Reported measurements

Fe0.612Ni0.388 by measurement -> saturation magnetostriction 25 10⁻⁶
Mn0.98Fe1.86O4 (spinel, along [111], 298 K) by measurement -> saturation magnetostriction -1 10⁻⁶
Fe (α, along [111], 4.2 K) by measurement -> saturation magnetostriction -30 10⁻⁶
NiFe2O4 by measurement -> saturation magnetostriction -26 10⁻⁶
Ni (along [100], 298 K) by measurement -> saturation magnetostriction -46 10⁻⁶
Ni (soft (annealed) temper) by measurement -> saturation magnetostriction -40 10⁻⁶
Tb3Fe5O12 (Ia-3d, garnet, along [100], 78 K) by measurement -> saturation magnetostriction 67 10⁻⁶
Fe3O4 (magnetite, along [100]) by measurement -> saturation magnetostriction -19.6 10⁻⁶
Fe (polycrystal, 298 K) by measurement -> saturation magnetostriction -7 10⁻⁶
CoFe (Pm-3m, CsCl type (B2), atomically ordered, approximate, along [111]) by measurement -> saturation magnetostriction 30 10⁻⁶
Co (polycrystal, hcp, 298 K) by measurement -> saturation magnetostriction -71 10⁻⁶
Ni (fcc, along [111], 298 K) by measurement -> saturation magnetostriction -24 10⁻⁶
Gd3Fe5O12 (Ia-3d, garnet, along [100], 298 K) by measurement -> saturation magnetostriction 0 10⁻⁶
CrO2 (powder) by measurement -> saturation magnetostriction 5 10⁻⁶
Ni97.1Co0.75W1.65 (polycrystal, 90 K) by measurement -> saturation magnetostriction -29 10⁻⁶
Er3Fe5O12 (along [100], 298 K) by measurement -> saturation magnetostriction 1 10⁻⁶
Fe3O4 (along [100], 298 K) by measurement -> saturation magnetostriction -15.1 10⁻⁶
Fe3O4 (along [111], 123 K) by measurement -> saturation magnetostriction 55 10⁻⁶
Ni0.99Co0.01Mn0.02Fe1.9O4 (polycrystal, 95.0% dense) by measurement -> saturation magnetostriction -33 10⁻⁶
Ni (along [100], 298 K) by measurement -> saturation magnetostriction -54.4 10⁻⁶
Fe56Ni44 by measurement -> saturation magnetostriction 27 10⁻⁶
Co0.399Ni0.601 (polycrystal, 60 wt% Ni) by measurement -> saturation magnetostriction 5 10⁻⁶
Fe0.512Ni0.488 (50 wt% Ni) by measurement -> saturation magnetostriction 25 10⁻⁶
Fe (along [111], 298 K) by measurement -> saturation magnetostriction -21.2 10⁻⁶